Experimental results

In the laboratory, InAs0.04Sb0.96 (film, n-type, 100 um epilayer grown from graphite boat, substrate removed, peak value, Hall, 200 K) shows an electron mobility of 100000 cm²/(V s).

In the laboratory, Ce3S4 (298 K) shows an electron mobility of 3.1 cm²/(V s).

According to lab measurements, In2O3 (film, Cr-doped, sol-gel, Hall) has an electron mobility of 1.4 cm²/(V s).

According to lab measurements, AlN (film, 7.3e+14 carriers per cm³, n-type, Si-doped, 298 K) has an electron mobility of 426 cm²/(V s).

In the laboratory, Sn (Fd-3m, grey, diamond) shows an electron mobility of 2940 cm²/(V s).

In the laboratory, GaN (P63mc, 1e+17 carriers per cm³, wurtzite, approximate, doping about 1e17 cm-3, 300 K) shows an electron mobility of 600 cm²/(V s).

According to lab measurements, ZnSnN2 (film, highest obtained, unintentionally n-type, defective film on yttria-stabilized zirconia) has an electron mobility of 10 cm²/(V s).

According to lab measurements, Al0.74Ga0.26N (film, 4e+18 carriers per cm³, n-type, fully strained on AlN substrate, Hall) has an electron mobility of 32 cm²/(V s).

In the laboratory, Mg2Si (2.6e+17 carriers per cm³, n-type, Hall, 298 K) shows an electron mobility of 300 cm²/(V s).

In the laboratory, CdSe (near-intrinsic impurity level, 500 K) shows an electron mobility of 350 cm²/(V s).

In the laboratory, K (Hall, 298 K) shows an electron mobility of 56 cm²/(V s).

In the laboratory, InSb (n-type, strongly compensated, ND-NA = 1.4e13 cm-3, 30 K) shows an electron mobility of 160000 cm²/(V s).

According to lab measurements, Si (film, 1e+18 carriers per cm³, n-type polycrystalline film, Sn prelayer, grains up to 1 um, as deposited, Hall, 300 K) has an electron mobility of 60 cm²/(V s).

In the laboratory, ZnO (film, 4.7e+20 carriers per cm³, Al-doped 3 wt%, annealed in H2 at 400 C) shows an electron mobility of 1.5 cm²/(V s).

In the laboratory, InAs (film, 0.58 um film on GaAs) shows an electron mobility of 7800 cm²/(V s).

In the laboratory, BN (film, 1e+16 carriers per cm³, h-BN, Si-doped n-type MOCVD epilayer, uncertainty ±24, Hall, 850 K) shows an electron mobility of 48 cm²/(V s).

According to lab measurements, GaAs (representative value, 298 K) has an electron mobility of 8500 cm²/(V s).

In the laboratory, InSb (F-43m, zincblende, 80 K) shows an electron mobility of 620000 cm²/(V s).

In the laboratory, PbSe shows an electron mobility of 1500 cm²/(V s).

In the laboratory, C24K (average carrier mobility, donor graphite intercalation compound, in the basal plane, 77 K) shows an electron mobility of 1800 cm²/(V s).

According to lab measurements, Ga2O3 (film, β, Si-doped 9.5e17 cm-3, homoepitaxial film on (001), Hall, 298 K) has an electron mobility of 42 cm²/(V s).

According to lab measurements, InAs (film, 2e+16 carriers per cm³, n-type, undoped MBE layer 6-10 um thick on GaAs, Hall, 300 K) has an electron mobility of 23000 cm²/(V s).

According to lab measurements, Al0.3Ga0.7Sb (film, 8.7e+17 carriers per cm³, n-type, Te-doped, in the dark, Hall, 300 K) has an electron mobility of 197 cm²/(V s).

According to lab measurements, HgSe (F-43m, zincblende, n-type, highest value observed, Hall, 300 K) has an electron mobility of 18500 cm²/(V s).